## CdS (P63mc, at 14000 nm, wurtzite)
Lab-measured results
refractive index: 2.26

## Na2BaAl4Si4O16 (at 589 nm, banalsite, middle principal value)
Lab-measured results
refractive index: 1.571